[measured] Zn (for Zn): activation energy of diffusion = 92.11 kJ/mol
[measured] Fe (γ, for Cr): activation energy of diffusion = 292 kJ/mol
[measured] Na (bcc, high-temperature part of curved Arrhenius plot, for Na, 194 to 370 K): activation energy of diffusion = 48.1 kJ/mol
[measured] Cr0.0993Ni0.9007 (polycrystal, for Ni, 1223 to 1523 K): activation energy of diffusion = 238.6 kJ/mol